Measured properties

ZnSe (cubic) by measurement -> Pockels coefficient 1.6 pm/V
LiNbO3 (R3c, r22, unclamped, congruent composition) by measurement -> Pockels coefficient 6.8 pm/V
LiTaO3 (at 3390 nm, r42, clamped) by measurement -> Pockels coefficient 15 pm/V
BaTiO3 (at 632.8 nm, r13, clamped, 298 K) by measurement -> Pockels coefficient 10 pm/V
LiNbO3 (at 500 nm, trigonal, r42) by measurement -> Pockels coefficient 30 pm/V
BaTiO3 (at 632.8 nm, 4mm, r13, unclamped) by measurement -> Pockels coefficient 8 pm/V
ZnSe (at 548 nm, cubic -43m, r41) by measurement -> Pockels coefficient 2 pm/V
SiO2 (at 633 nm, α-quartz, r11 (r111), unclamped, about 10 kHz) by measurement -> Pockels coefficient 0.48 pm/V
(NH4)2Mn2(SO4)3 (P213, langbeinite type, r41, 453-642 nm) by measurement -> Pockels coefficient 0.16 pm/V
ZnO (r33, clamped) by measurement -> Pockels coefficient 2.6 pm/V
GaP (at 630 nm, cubic -43m, r41, clamped) by measurement -> Pockels coefficient 1.1 pm/V
SrS2O6(H2O)4 (at 546 nm, r11, unclamped) by measurement -> Pockels coefficient 0.1 pm/V
LiTaO3 (at 633 nm, r13, unclamped (low frequency)) by measurement -> Pockels coefficient 8.4 pm/V
NH4H2PO4 (at 656 nm, r41, unclamped) by measurement -> Pockels coefficient 24 pm/V
LiTaO3 (R3c, at 633 nm, r33, clamped, congruent composition) by measurement -> Pockels coefficient 30 pm/V
LiNbO3 (trigonal, r13) by measurement -> Pockels coefficient 8.6 pm/V
ZnTe (at 616 nm, cubic (-43m), r41) by measurement -> Pockels coefficient 4.3 pm/V
InP (at 1306 nm, r41, unclamped) by measurement -> Pockels coefficient -1.5 pm/V
Gd2(MoO4)3 (r23, unclamped) by measurement -> Pockels coefficient -2.3 pm/V
Ba0.5Sr1.5K0.5Na0.5Nb5O15 (r51) by measurement -> Pockels coefficient 500 pm/V
GaAs (at 1150 nm, cubic, r41) by measurement -> Pockels coefficient 1.5 pm/V
Sr0.6Ba0.4Nb2O6 (tungsten bronze, r13, 298 K) by measurement -> Pockels coefficient 47 pm/V
LiNbO3 (at 633 nm, r22, unclamped, absolute value, congruent, 2.5 mol% ZrO2, 298 K) by measurement -> Pockels coefficient 6.1 pm/V
SiO2 (at 630 nm, r41, uniaxial crystal) by measurement -> Pockels coefficient 0.2 pm/V